formula	unit cell (lab-measured)
Na (bcc, 293 K)	a = 4.28 Å
AuCd (B19)	a = 3.15 Å, b = 4.86 Å, c = 4.75 Å
NiMnSb (F-43m, C1_b half-Heusler, 298 K)	a = 5.91 Å
Rb2LiErCl6 (Fm-3m, elpasolite (cubic K2NaAlF6 type))	a = 10.31 Å
Co2MnSn (Fm-3m, D0_3)	a = 5.99 Å
K3(UO2)F5 (tetragonal)	a = 9.16 Å, c = 18.17 Å
Na2C60 (powder, simple cubic)	a = 14.19 Å
Eu1.84Ce0.16CuO4 (I4/mmm, powder, T' tetragonal, Ar-annealed, oxygen content nominal)	a = 3.9 Å, c = 11.81 Å